Measurements on Sb2O4 (cervantite, typical value for natural mineral) yield a density of 6.5 g/cm³.
By experiment, one obtains for CdSe (P63mc, wurtzite) a density of 5.63 g/cm³.